According to lab measurements, KCl (240 K) has a thermal conductivity of 0.0817 W/(cm K).
According to lab measurements, Ni (1000 K) has a thermal conductivity of 0.72 W/(cm K).
In the laboratory, Al2O3 (ceramic, 99.94% alumina, 298 K) shows a thermal conductivity of 0.42 W/(cm K).
According to lab measurements, GaSb (F-43m, polycrystal, zincblende, n- and p-type, 1e18-1e19 cm-3, 300 K) has a thermal conductivity of 0.33 W/(cm K).
According to lab measurements, K (273 K) has a thermal conductivity of 0.99 W/(cm K).
According to lab measurements, Ga0.55In0.45Sb (polycrystal, n- or p-type, Te or Zn doped, 700 K) has a thermal conductivity of 0.033 W/(cm K).
In the laboratory, SiC (P63mc, 6H, n-type, N and Al impurities about 1e19 per cm3, in the basal plane, 167 K) shows a thermal conductivity of 9.7 W/(cm K).
In the laboratory, Pt (Fm-3m, fcc (A1), 273 K) shows a thermal conductivity of 0.71 W/(cm K).
In the laboratory, Cu (194 K) shows a thermal conductivity of 4.3 W/(cm K).
In the laboratory, InSb (F-43m, 7e+13 carriers per cm³, zincblende, n-type, 100 K) shows a thermal conductivity of 0.6 W/(cm K).
According to lab measurements, Be3Al2Si6O18 (P6/mcc, beryl, green natural crystal, in the basal plane, 399.2 K) has a thermal conductivity of 0.0417 W/(cm K).
According to lab measurements, Si3N4 (amorphous, film, 298 K) has a thermal conductivity of 0.032 W/(cm K).